{"formula": "B2O3 (amorphous, 373 K)", "source": "measured", "linear thermal expansion coefficient [10⁻⁶/K]": 14.4}
{"formula": "Sr3B2SiO8 (powder, along a, 923 K)", "source": "measured", "linear thermal expansion coefficient [10⁻⁶/K]": -1.3}
{"formula": "SiC (mirror material of density 3.05 g/cm3)", "source": "measured", "linear thermal expansion coefficient [10⁻⁶/K]": 2.6}
{"formula": "Cu3AsS4 (300 K)", "source": "measured", "linear thermal expansion coefficient [10⁻⁶/K]": 3.2}
{"formula": "Fe (Im-3m, α (bcc), 253 to 273 K)", "source": "measured", "linear thermal expansion coefficient [10⁻⁶/K]": 11}
{"formula": "GdScO3", "source": "measured", "linear thermal expansion coefficient [10⁻⁶/K]": 10.9}
{"formula": "TiO2 (P42/mnm, rutile, in the basal plane, 883 K)", "source": "measured", "linear thermal expansion coefficient [10⁻⁶/K]": 9.1}
{"formula": "ZrB2 (293 to 2478 K)", "source": "measured", "linear thermal expansion coefficient [10⁻⁶/K]": 8.3}
{"formula": "Co0.969Mo0.031 (well annealed, 5 wt% Mo, provisional values, 750 K)", "source": "measured", "linear thermal expansion coefficient [10⁻⁶/K]": 12.5}
{"formula": "Rh (100 K)", "source": "measured", "linear thermal expansion coefficient [10⁻⁶/K]": 5}
{"formula": "Be (298 to 773 K)", "source": "measured", "linear thermal expansion coefficient [10⁻⁶/K]": 15.8}
{"formula": "Re (P63/mmc, hcp, along c, 300 K)", "source": "measured", "linear thermal expansion coefficient [10⁻⁶/K]": 4.7}
{"formula": "ZrB2 (1273 to 2273 K)", "source": "measured", "linear thermal expansion coefficient [10⁻⁶/K]": 6.5}
{"formula": "Al2TiO5 (crystallographic average over axes, not macroscopic, 293 to 1273 K)", "source": "measured", "linear thermal expansion coefficient [10⁻⁶/K]": 10.2}
{"formula": "SiC (ceramic, α, pressureless-sintered dense commercial ceramic, 298 to 973 K)", "source": "measured", "linear thermal expansion coefficient [10⁻⁶/K]": 4.2}
{"formula": "Nd2S3 (300 to 1350 K)", "source": "measured", "linear thermal expansion coefficient [10⁻⁶/K]": 12.9}
{"formula": "Mn0.466Cu0.534 (polycrystal, composition converted from 43Mn-57Cu wt%, 273 to 313 K)", "source": "measured", "linear thermal expansion coefficient [10⁻⁶/K]": 23.6}
{"formula": "LiNbO3 (linear coefficient of a quadratic expansion fit, in the basal plane)", "source": "measured", "linear thermal expansion coefficient [10⁻⁶/K]": 15.4}
{"formula": "MnCr2O4 (298 to 773 K)", "source": "measured", "linear thermal expansion coefficient [10⁻⁶/K]": 8.63}
{"formula": "NaI (Tl-doped scintillator)", "source": "measured", "linear thermal expansion coefficient [10⁻⁶/K]": 47.5}
{"formula": "BaZr0.8Y0.2O3 (ceramic, cubic perovskite, ambient or dry air, oxygen-deficient (3-delta), 373 to 1173 K)", "source": "measured", "linear thermal expansion coefficient [10⁻⁶/K]": 8.2}
{"formula": "WC (298 K)", "source": "measured", "linear thermal expansion coefficient [10⁻⁶/K]": 5.2}
{"formula": "Al2O3 (R-3c, corundum, ruby, lightly Cr-doped, in the basal plane, 298 K)", "source": "measured", "linear thermal expansion coefficient [10⁻⁶/K]": 5}
{"formula": "BeO (ceramic, 99.5% purity beryllia)", "source": "measured", "linear thermal expansion coefficient [10⁻⁶/K]": 7.7}
{"formula": "BeO (300 K)", "source": "measured", "linear thermal expansion coefficient [10⁻⁶/K]": 4.7}
{"formula": "Si3N4 (ceramic, pressure-sintered engineering ceramic with sintering aids)", "source": "measured", "linear thermal expansion coefficient [10⁻⁶/K]": 2.8}
{"formula": "AlN (ceramic, typical sintered body)", "source": "measured", "linear thermal expansion coefficient [10⁻⁶/K]": 4.4}
{"formula": "PbTh(VO4)2 (β, zircon type, tetragonal, along c, 873 K)", "source": "measured", "linear thermal expansion coefficient [10⁻⁶/K]": 8.3}
{"formula": "Re (along c, 80 K)", "source": "measured", "linear thermal expansion coefficient [10⁻⁶/K]": 3.87}
{"formula": "HfScMo2VO12 (orthorhombic, Pbcn setting, along b)", "source": "measured", "linear thermal expansion coefficient [10⁻⁶/K]": -5.27}
{"formula": "Mo2C (β, hexagonal L'3)", "source": "measured", "linear thermal expansion coefficient [10⁻⁶/K]": 7.8}
{"formula": "ZnTe (F-43m, zinc blende)", "source": "measured", "linear thermal expansion coefficient [10⁻⁶/K]": 8.3}